Laboratory data

| compound | hole mass [m_e], lab-measured |
|---|---|
| Bi2Se3 (R-3m, trigonal) | 0.12 |
| Ge (magnetic field parallel to [100], light holes, 4 K) | 0.0438 |